Measured properties

[lab-measured] GaAs0.22Sb0.78 (ceramic, total, hot pressed, 300 K): thermal conductivity = 0.047 W/(cm K)
[lab-measured] Al2O3 (sapphire, 300 K): thermal conductivity = 0.3 W/(cm K)
[lab-measured] Si (p-type, 4.0e15 cm-3 B, peak value, 27 K): thermal conductivity = 33.3 W/(cm K)
[lab-measured] AlAs0.56Sb0.44: thermal conductivity = 0.057 W/(cm K)
[lab-measured] Pb (80 K): thermal conductivity = 0.407 W/(cm K)
[lab-measured] InSb (lattice part, n-type, 300 K): thermal conductivity = 0.16 W/(cm K)
[lab-measured] Al (typical conductor material): thermal conductivity = 2 W/(cm K)
[lab-measured] Ag (fcc, 400 K): thermal conductivity = 4.25 W/(cm K)
[lab-measured] Zn (technically pure, 298 K): thermal conductivity = 1.12 W/(cm K)
[lab-measured] Sn (purity at least 99.9%, 100 K): thermal conductivity = 0.85 W/(cm K)
[lab-measured] SrF2: thermal conductivity = 0.1 W/(cm K)
[lab-measured] Si (high-purity specimen, 1000 K): thermal conductivity = 0.312 W/(cm K)